Measured properties

Experiments find that Si3N4 (with Si, Si3N4's edge is higher) has a size of the conduction band offset of 1.9 eV.
Experiments find that AlN (P63mc, film, wurtzite, SiC is 4H polytype, with SiC, AlN's edge is higher) has a size of the conduction band offset of 1.7 eV.
Experiments find that AlSb (with GaSb, AlSb's edge is higher) has a size of the conduction band offset of 0.49 eV.
Experiments find that Al2O3 (film, with Si, Al2O3's edge is higher) has a size of the conduction band offset of 2.1 eV.